Laboratory data

## Mo (for Mo-Mo)
Experimental results
bond length: 2.7 Å

## FeOCl (shorter of the listed distances for this pair, for Fe-O)
Experimental results
bond length: 2 Å

## Fe0.5Ni0.5Sb3 (Im-3, skutterudite, shorter edge of anion ring, for Sb-Sb, 298 K)
Experimental results
bond length: 2.9 Å

## K2MoOCl5 (bond trans to the multiply bonded O or N, for Mo-Cl)
Experimental results
bond length: 2.6 Å